Values from experiment

compound & method & elastic constant C66 [GPa] \\
\hline
Al4SiO8 (mullite, rounded value, 298 K) & experiment & 80 \\
Sn (tetragonal, adiabatic, 378 K) & experiment & 21.8 \\
NaMgF3 (orthorhombic perovskite, 298 K) & experiment & 50.4 \\
LiTaO3 (constant electric field, from (c11-c12)/2) & experiment & 98 \\
Ru (P63/mmc, hcp, 173 K) & experiment & 191.3 \\
GaN (P63mc, wurtzite, 300 K) & experiment & 116 \\
Co2SiO4 (400 K) & experiment & 63.8 \\
Li2SO4(H2O) (monoclinic, 298 K) & experiment & 27.7 \\